Laboratory data

composition, source, linear thermal expansion coefficient [10⁻⁶/K]
Ti2SC (average over a and c axes), measured, 8.7
"Te (trigonal, in the basal plane, 293 K)", measured, 30
Nb (573 K), measured, 7.6
"TiO2 (I41/amd, anatase, along c, 298 K)", measured, 6.6
"SiC (ceramic, mirror-grade, density 3.05 g/cm3)", measured, 2.5
"CaHfO3 (orthorhombic, 873 to 1573 K)", measured, 12
"Be (P63/mmc, hcp, transverse direction, 373 K)", measured, 15
"Sn (approximate, 298 K)", measured, 21